According to lab measurements, Cr (film, evaporated film, initial heat at zero coverage, for H2, 298 K) has a heat of adsorption of 45 kcal/mol. In the laboratory, Fe (film, for CO, 273 K) shows a heat of adsorption of 46 kcal/mol. According to lab measurements, Cu (catalyst, initial heat, probably non-selective adsorption, for O2, 273 to 293 K) has a heat of adsorption of 80 kcal/mol. In the laboratory, C (powder, uncoated graphitized carbon, low coverage, for pyridine, 373 to 423 K) shows a heat of adsorption of 10 kcal/mol. In the laboratory, Mn (film, for H2, 298 K) shows a heat of adsorption of 17.1 kcal/mol. In the laboratory, W (for K) shows a heat of adsorption of 62 kcal/mol. In the laboratory, W (desorption energy, for Cs) shows a heat of adsorption of 64.4 kcal/mol. In the laboratory, Fe (catalyst, initial differential heat, for CO, 273 to 293 K) shows a heat of adsorption of 20 kcal/mol. According to lab measurements, C (graphite, graphitized carbon black, initial differential heat, approximate, for acetone) has a heat of adsorption of 8.3 kcal/mol. In the laboratory, Ni ((111) face, for CO) shows a heat of adsorption of 26 kcal/mol. In the laboratory, Rh (film, evaporated film, initial heat, for O2, 298 K) shows a heat of adsorption of 100 kcal/mol. In the laboratory, Pt (polycrystal, lowest coverage range, first order, for CO, 298 K) shows a heat of adsorption of 34 kcal/mol. In the laboratory, Pt ((111) face, fcc, for H) shows a heat of adsorption of 60 kcal/mol. According to lab measurements, W (dissociative adsorption, for N2) has a heat of adsorption of 95 kcal/mol. In the laboratory, Mo (for H) shows a heat of adsorption of 20 kcal/mol. According to lab measurements, W ((100) face, metal-N bond energy, per N atom relative to free N atoms, for N) has a heat of adsorption of 151 kcal/mol. In the laboratory, C (powder, graphite, graphitized carbon black Sterling MTG, isosteric, zero coverage, for C6H14) shows a heat of adsorption of 9.83 kcal/mol. According to lab measurements, Ti (film, initial value, falls with coverage, for H2, 77 K) has a heat of adsorption of 27.5 kcal/mol. According to lab measurements, Ta (zero-coverage limit, film or filament, for CO, 298 K) has a heat of adsorption of 128 kcal/mol. In the laboratory, Ni ((100) face, binding energy per H atom, relative to atomic H, for H) shows a heat of adsorption of 64.4 kcal/mol. According to lab measurements, W (initial heat, per mole of gas molecules, for O2) has a heat of adsorption of 194 kcal/mol. In the laboratory, Ti (for O) shows a heat of adsorption of 178 kcal/mol. According to lab measurements, C (powder, graphite, graphitized carbon black, isosteric heat, for trans-1,4-dimethylcyclohexane) has a heat of adsorption of 11.9 kcal/mol. According to lab measurements, Fe (initial differential heat, zero-coverage limit, for NH3) has a heat of adsorption of 45 kcal/mol.